Values from experiment

- Mo: melting point (measured) 2630 °C
- Co(ClO4)2(H2O)6: melting point (measured) 143 °C
- KF: melting point (measured) 856 °C
- Pd0.772Cu0.228 (solidus): melting point (measured) 1370 °C
- HgS (β (black)): melting point (measured) 820 °C
- K6Eu4(SO4)9 (α, incongruent): melting point (measured) 840 °C
- Al3Sc (Pm-3m, L1_2, incongruent, peritectic formation temperature): melting point (measured) 1320 °C
- PbI2: melting point (measured) 398 °C
- WC: melting point (measured) 2770 °C
- K3Ce2Cl9: melting point (measured) 675 °C
- K2CdI4 (incongruent): melting point (measured) 269 °C
- BiFeO3: melting point (measured) 930 °C
- NbC (Fm-3m, NaCl type): melting point (measured) 3500 °C
- CaI2: melting point (measured) 788 °C
- CsI (CsCl type): melting point (measured) 632 °C
- Si (diamond): melting point (measured) 1421 °C